Reported measurements

Experiment gives TlBr0.40Cl0.60 (at 1500 nm, mixed crystal, slightly inhomogeneous, 44.4 wt% TlBr, 298 K) a refractive index of 2.2148.

Experiment gives SiO2 (amorphous, at 3000 nm) a refractive index of 1.42.

Experiment gives ZnO (film, at 632 nm) a refractive index of 2.

Experiment gives Na3AlF6 (film, at 193 nm, cryolite) a refractive index of 1.37.